Values from experiment

Ni0.749Mn0.248Fe0.003 (polycrystal, annealed wire, 0.15-0.3 wt% Si, below 751 K phase transition, 531 K) | experimental | linear thermal expansion coefficient 18 10⁻⁶/K
Rh (298 K) | experimental | linear thermal expansion coefficient 7.9 10⁻⁶/K
AlN | experimental | linear thermal expansion coefficient 5.3 10⁻⁶/K
Mg0.5AlSi2O6 (high-quartz type, along c, 293 to 1073 K) | experimental | linear thermal expansion coefficient 1.3 10⁻⁶/K
Ti4AlN3 (along a) | experimental | linear thermal expansion coefficient 8.3 10⁻⁶/K
Si3N4 (ceramic, 800 K) | experimental | linear thermal expansion coefficient 3.2 10⁻⁶/K
Al6Si2O13 (mullite, mean value up to 1200 C) | experimental | linear thermal expansion coefficient 5.4 10⁻⁶/K
Na2RbC60 (Pa-3, powder, primitive cubic, 200 to 270 K) | experimental | linear thermal expansion coefficient 19 10⁻⁶/K
Sn (β, along c, 293 K) | experimental | linear thermal expansion coefficient 30 10⁻⁶/K
Os (in the basal plane, 323 K) | experimental | linear thermal expansion coefficient 4 10⁻⁶/K
ZrVPO7 (Pa-3, ceramic, cubic, mean, below end of transition, 300 to 420 K) | experimental | linear thermal expansion coefficient 3.4 10⁻⁶/K
NdBa0.5Sr0.5Co2O5 (P4/mmm, ceramic, tetragonal layered double perovskite, oxygen content 5+delta, 308 to 473 K) | experimental | linear thermal expansion coefficient 17 10⁻⁶/K
Li (100 K) | experimental | linear thermal expansion coefficient 22 10⁻⁶/K
Zn (P63/mmc, hcp, 200 K) | experimental | linear thermal expansion coefficient 28 10⁻⁶/K
La0.8Sr0.2Cr0.95Ru0.05O3 (rounded value, listed for 800 °C under reducing conditions) | experimental | linear thermal expansion coefficient 10 10⁻⁶/K
Zr (1800 K) | experimental | linear thermal expansion coefficient 11 10⁻⁶/K
SiO2 (amorphous, fused silica, Corning 7980) | experimental | linear thermal expansion coefficient 0.52 10⁻⁶/K
Bi (R-3m, A7, in the basal plane) | experimental | linear thermal expansion coefficient 12 10⁻⁶/K
SrCl2 (smoothed values, cast specimen, 700 K) | experimental | linear thermal expansion coefficient 34 10⁻⁶/K
SiO2 (high cristobalite, 483 to 623 K) | experimental | linear thermal expansion coefficient 5.9 10⁻⁶/K
KI (cubic, 293 K) | experimental | linear thermal expansion coefficient 40 10⁻⁶/K
CaAl2SiO6 (pyroxene, along c, 298 to 1473 K) | experimental | linear thermal expansion coefficient 8.9 10⁻⁶/K
ZrC (273 to 1798 K) | experimental | linear thermal expansion coefficient 6.8 10⁻⁶/K
Ni0.900Co0.100 (303 to 373 K) | experimental | linear thermal expansion coefficient 13 10⁻⁶/K